Li2SO4(H2O) was studied experimentally, and its piezoelectric coefficient d34 equals -2.1 pC/N.